As measured, Al2O3 (mean over 0.22-4.5 um transparency range) is found to have a refractive index of 1.7.